Reported measurements

formula, source, longitudinal speed of sound [m/s]
"Zn4Si2O7(OH)2(H2O) (hemimorphite, near a-b plane; along = direction cosines, along [-0.674,-0.738,0.035], 298 K)", lab-measured, 5971
"(Mg0.85Fe0.11)2SiH0.16O4 (Fd-3m, ringwoodite, isotropic aggregate from single-crystal constants, hydrous, 298 K)", lab-measured, 9285
"Zn4Si2O7(OH)2(H2O) (hemimorphite, near a-c plane; along = direction cosines, along [-0.102,-0.012,-0.995], 298 K)", lab-measured, 5881
"Fe0.95O (wüstite, isotropic aggregate average from single-crystal constants)", lab-measured, 6138
"C (Fd-3m, diamond, along [110])", lab-measured, 18100
Rh, lab-measured, 6190
SiO2 (along c), lab-measured, 6350
Al2O3 (along c), lab-measured, 11000
Bi6Cu2Se3.4Cl0.6O6 (polycrystal), lab-measured, 2928
Al, lab-measured, 6220
"SiO2 (amorphous, fused quartz, hypersonic (GHz) frequency, 293 K)", lab-measured, 5804
Sn (polycrystal), lab-measured, 3390
"InAs0.91Sb0.09 (F-43m, zincblende, undoped 2.7 um epitaxial layer, along [011], 298 K)", lab-measured, 4179
H2O (ice), lab-measured, 3845
"CaCO3 (R-3c, calcite, average P-wave velocity of mineral)", lab-measured, 6600
"Pb (Fm-3m, polycrystal, fcc)", lab-measured, 2219